Measured properties

## ErMo6S8 (Chevrel phase)
Measured results
Néel temperature: 0.2 K